Experimental results

[experimental] ZnS (at 600 nm, hexagonal (6mm), along c): refractive index = 2.368